Experiment gives Fe3C (cementite, single-field fit to both sites, for Fe, 298 K) a hyperfine field of 208 kOe.
Experiment gives V1.97Fe0.03O3 (57Fe in V2O3 with 1.5% Fe2O3, for Fe, 131 K) a hyperfine field of 315 kOe.
Experiment gives Pd3Fe (mean field, lowest degree of atomic order studied, for Fe) a hyperfine field of 272 kOe.
Experiments find that Fe3.6Ni0.4N (face-center site, for Fe, 300 K) has a hyperfine field of 220 kOe.
Experiment gives Fe2PO5 (I41/amd, β, filled lipscombite structure, Fe(III), second sextet, for Fe, 4.2 K) a hyperfine field of 510 kOe.
Experiment gives FeCl3 (for Fe, 4.2 K) a hyperfine field of 445 kOe.
Experiment gives Ca0.3Gd2.7Sn0.3Fe4.7O12 (garnet, octahedral a site, for Sn, 300 K) a hyperfine field of 148 kOe.
Experiments find that Y2FeNbO7 (powder, distorted pyrochlore, magnetic sextet, minority of three Fe sites, for Fe, 298 K) has a hyperfine field of 480 kOe.
Experiment gives FeOOH (goethite (α), macrocrystalline, for Fe, 77 K) a hyperfine field of 504 kOe.
Experiment gives Pr2Fe17 (weighted average over sites, for Fe, 85 K) a hyperfine field of 286.2 kOe.
Experiments find that Fe (bcc, for Fe, 4.2 K) has a hyperfine field of 339 kOe.
Experiments find that Au2Mn (for Au, 4.2 K) has a hyperfine field of 1571 kOe.
Experiment gives Fe2.5Mn0.5Si (A,C site, third of three resolved fields, for Fe, 77 K) a hyperfine field of 120 kOe.
Experiment gives CrBr3 (domain-wall nuclear signal, for Cr, 0 K) a hyperfine field of 237 kOe.
Experiments find that Fe (at dilute Rh impurity nuclei (103Rh) in iron, for Rh, 195 K) has a hyperfine field of 531.9 kOe.
Experiment gives Yb3Fe5O12 (Ia-3d, garnet, magnetically ordered, for Yb, 4.2 K) a hyperfine field of 1830 kOe.
Experiments find that Fe3C (cementite, site Fe_S, for Fe, 298 K) has a hyperfine field of 207 kOe.
Experiment gives EuSO4 (151Eu, Eu2+, for Eu, 0.054 K) a hyperfine field of 324 kOe.
Experiments find that Sm2Fe17N2.61 (powder, 18f site, for Fe, 85 K) has a hyperfine field of 355 kOe.
Experiment gives Y2Fe17N2.6 (6c-equivalent site, for Fe, 85 K) a hyperfine field of 374 kOe.
Experiment gives Sr0.85La0.15FeO2.575 (brownmillerite-type, octahedral site, for Fe, 298 K) a hyperfine field of 515 kOe.
Experiments find that Fe (at dilute 178Hf impurity nuclei in iron metal, for Hf, 77 K) has a hyperfine field of 630 kOe.
Experiment gives Fe3Ga (site D, for Fe, 298 K) a hyperfine field of 318 kOe.
Experiments find that V4O7 (at dilute 57Fe dopant, 1 at.%, for Fe, 4.2 K) has a hyperfine field of 400 kOe.